[experimental] Ti0.596Nb0.404 (β (bcc)): density = 6.189 g/cm³
[experimental] PtAs2 (sperrylite, specific gravity of mineral): density = 10.58 g/cm³
[experimental] CuAl6(PO4)4(OH)8(H2O)4 (P-1, turquoise, specific gravity): density = 2.8 g/cm³
[experimental] K2Mn3(AsO4)3 (C2/c, calculated from X-ray cell): density = 4.3 g/cm³
[experimental] K2Nb1.88Ti0.10Zr0.02Si4O13.88F0.12 (P4bm, rippite, directly measured): density = 3.17 g/cm³
[experimental] Sm2O3 (monoclinic): density = 7.43 g/cm³
[experimental] Zn(ClO3)2(H2O)4: density = 2.15 g/cm³
[experimental] Al3Pb2F3(Te6F2O16) (tetragonal, calculated from X-ray cell): density = 6.205 g/cm³
[experimental] Yb2PbSe4 (orthorhombic, calculated from X-ray cell): density = 7.776 g/cm³
[experimental] Ni3Al (Pm-3m, L1_2): density = 7.41 g/cm³
[experimental] SO3 (γ, orthorhombic, 263 K): density = 2.29 g/cm³
[experimental] NH4Ga(SO4)2(H2O)12 (alum, 298 K): density = 1.784 g/cm³
[experimental] RhF5 (P21/c): density = 3.95 g/cm³
[experimental] Hg(ReO4)2(H2O)2: density = 5.62 g/cm³
[experimental] BaCO3 (Pnma, witherite, specific gravity of mineral): density = 4.3 g/cm³
[experimental] UO2(NO3)2(H2O)6 (Cmcm): density = 2.81 g/cm³